Reported measurements

- Cr2Te3 (film): magnetic order (experimental) ferromagnetic
- PrNi: magnetic order (experimental) ferromagnetic
- CrI3 (trilayer): magnetic order (experimental) ferromagnetic
- CuCl2(H2O)2 (orthorhombic): magnetic order (experimental) antiferromagnetic
- BiFeO3 (R3c, rhombohedrally distorted perovskite, G-type): magnetic order (experimental) antiferromagnetic
- UO2 (Fm-3m, fluorite): magnetic order (experimental) antiferromagnetic
- MnO2 (β (pyrolusite), helical, incommensurate along c): magnetic order (experimental) antiferromagnetic
- Gd (below 16 C): magnetic order (experimental) ferromagnetic